Values from experiment

Researchers measured ZnMoO4(H2O)2 (P21, mean, for Mo-O) and found that its bond length is 1.766 Å.
Researchers measured K2AlF5 (Pbcn, K2AlF5-2, bridging F(5), for Al-F, 293 K) and found that its bond length is 1.8937 Å.
When In0.53Ga0.47As (F-43m, zinc-blende, for Ga-As, 300 K) is measured, the bond length is 2.47 Å.
When Ca(OH)2 (for O-H) is measured, the bond length is 0.936 Å.
When CaNaAlSi2O7 (P-421m, melilite, mean, tetrahedron, for Si-O) is measured, the bond length is 1.622 Å.
Researchers measured NdB6 (Pm-3m, CaB6 type, within B6 octahedron, for B-B) and found that its bond length is 1.757 Å.
Researchers measured Ir (for Ir-Ir, 298 K) and found that its bond length is 2.715 Å.
Researchers measured AlAs (deduced from lattice constant, for Al-As) and found that its bond length is 2.451 Å.
When AlPO4 (for Al-O) is measured, the bond length is 1.7 Å.
When HfI3 (for Hf-I) is measured, the bond length is 2.87 Å.
When LiScSiO4 (Pnma, olivine type, T-O(1) bond, shortest in tetrahedron, for Si-O) is measured, the bond length is 1.601 Å.
When P (black, average of intralayer distances, for P-P) is measured, the bond length is 2.231 Å.
Researchers measured H2O (P63/mmc, ice Ih, the other three hydrogen-bonded O...O, for O-O) and found that its bond length is 2.765 Å.
When PrClH2 (R-3m, for Pr-Cl) is measured, the bond length is 2.87 Å.
When VO2 (P21/c, monoclinic (M), distorted rutile, shortest of six distances in the distorted VO6 octahedron, for V-O) is measured, the bond length is 1.7617 Å.
Researchers measured SO2 (Aea2, for S-O) and found that its bond length is 1.43 Å.